formula & method & density [g/cm³] \\
\hline
Na2Fe(SO4)2(OH)(H2O)3 (sideronatrite, natural mineral sample) & experiment & 2.355 \\
Al2O3 (α) & experiment & 4.03 \\
Si3N4 (P31c, polycrystal, α) & experiment & 3.192 \\
LiU2(PO4)3 (Cc, monoclinic) & experiment & 5.537 \\